Reported measurements

[measured] Au (fcc, monovacancy): vacancy formation energy = 0.97 eV
[measured] Au (from non-linear high-temperature specific heat): vacancy formation energy = 1 eV
[measured] Ti48.5Al51.5 (for Ti): vacancy formation energy = 1.41 eV
[measured] Cu (for Cu): vacancy formation energy = 1.27 eV
[measured] Ag (fcc): vacancy formation energy = 1.14 eV
[measured] Cd (P63/mmc, hcp): vacancy formation energy = 0.41 eV
[measured] Pt (approximate value): vacancy formation energy = 1.5 eV
[measured] SiC (P63mc, film, 4H, approximate, Arrhenius slope of Z1/2 density, annealed in Ar above 1750 C, for C): vacancy formation energy = 5.8 eV
[measured] Mo: vacancy formation energy = 3 eV
[measured] Al: vacancy formation energy = 0.73 eV
[measured] Sn (I41/amd, white tin (tetragonal), for Sn): vacancy formation energy = 0.56 eV
[measured] Nb: vacancy formation energy = 2.85 eV
[measured] W (bcc): vacancy formation energy = 3.5 eV
[measured] Ag (for Ag): vacancy formation energy = 1.1 eV
[measured] CrMnFeCoNi (fcc, mean over sites, Arrhenius plot of trapping rate): vacancy formation energy = 1.72 eV
[measured] Nb (Im-3m, bcc): vacancy formation energy = 3.1 eV
[measured] NiTi (thermal vacancy formation enthalpy, shape memory alloy): vacancy formation energy = 0.77 eV
[measured] Au: vacancy formation energy = 1 eV
[measured] Cd (hcp): vacancy formation energy = 0.41 eV
[measured] Fe61Al39 (Pm-3m, B2, effective formation enthalpy): vacancy formation energy = 1 eV
[measured] Ti (P63/mmc, α (hcp)): vacancy formation energy = 1.27 eV
[measured] W (bcc): vacancy formation energy = 3.9 eV
[measured] Cu (fcc): vacancy formation energy = 1.18 eV
[measured] Na (bcc): vacancy formation energy = 0.4 eV
[measured] Mo: vacancy formation energy = 2.9 eV
[measured] Ge (Fd-3m, diamond): vacancy formation energy = 2.2 eV
[measured] Cu (fcc): vacancy formation energy = 1.3 eV
[measured] Zn (hcp): vacancy formation energy = 0.52 eV
[measured] Cu (for Cu): vacancy formation energy = 1.3 eV
[measured] Ta (Im-3m, bcc): vacancy formation energy = 2.7 eV
[measured] Cd: vacancy formation energy = 0.44 eV
[measured] Al: vacancy formation energy = 0.61 eV